Reported measurements

formula	unit cell (measured)
BaB6 (cubic)	a = 4.262 Å
Fe2SiO4 (fayalite, Pmcn setting)	b = 4.8 Å
CdTe (F-43m, zinc blende)	a = 6.46 Å
Mn0.5V0.5Te (P63/mmc, NiAs type)	a = 4.114 Å, c = 6.381 Å
Si (Fd-3m, diamond cubic)	a = 5.426 Å
Ca3Co4O9 (film, CdI2-type CoO2 sublattice of misfit-layered crystal)	b = 2.82 Å
Cs2SiF6 (Fm-3m, K2PtCl6 type)	a = 8.87 Å
NH3B3H7 (low-temperature form, 193 K)	a = 10.4 Å, b = 4.824 Å, c = 9.997 Å
TbFe11TiC (I4/mmm, ThMn12 type)	a = 8.57 Å, c = 4.81 Å
Hg2Cl2 (calomel)	a = 4.478 Å, c = 10.91 Å
Na2SO4 (P63/mmc, metathenardite, high-temperature phase)	a = 5.326 Å, c = 7.126 Å
Mg0.47Tl0.53 (Pm-3m, B2, approximate composition)	a = 3.628 Å
AgIO4 (I41/a, scheelite type)	a = 5.37 Å, c = 12.01 Å
LiCrO2 (O3)	a = 2.9 Å, c = 14.43 Å
InBi (P4/nmm, 351 K)	a = 5.051 Å, c = 4.753 Å
AlN (film, strain-free homoepilayer on bulk AlN)	a = 3.112 Å
ZnS (R3m, 21R, hexagonal axes)	a = 3.82 Å, c = 65.52 Å
Li2CN2 (I4/mmm, tetragonal)	a = 3.69 Å, c = 8.67 Å
S (face-centred orthorhombic)	a = 10.45 Å
Eu0.2Gd0.8FeO3 (orthorhombic, 298 K)	a = 5.354 Å, b = 5.613 Å, c = 7.663 Å
Au3Cu2PbTe2 (bilibinskite, cubic pseudocell, natural mineral)	a = 4.095 Å
Cu2P2O7 (α)	a = 6.895 Å, b = 8.113 Å, c = 9.164 Å
AlPO4(H2O)2 (variscite 1O)	a = 9.822 Å, b = 8.558 Å, c = 9.622 Å
Eu4LuSn3S12 (orthorhombic)	a = 3.92 Å, b = 20.132 Å, c = 11.459 Å
CaPr(LiF4)2 (scheelite)	a = 5.196 Å, c = 10.88 Å
Dy3InS6 (Sm3InS6 type)	a = 16.82 Å, b = 13.82 Å, c = 4 Å
YMn5.1Fe6.9 (I4/mmm, ThMn12 type)	a = 8.528 Å, c = 4.756 Å
Bi4Sr4Ca2Cu4O16 (ceramic, tetragonal, tetragonal subcell)	a = 3.82 Å, c = 30.68 Å
ZrNi (orthorhombic)	a = 3.268 Å, b = 9.937 Å, c = 4.101 Å
Ga(OH)3 (Im-3, söhngeite)	a = 7.47 Å
KI (grown from aqueous solution at 1 g, 298 K)	a = 7.066 Å
Ce12Ga4Sb23 (orthorhombic)	a = 4.308 Å, b = 19.509 Å, c = 26.667 Å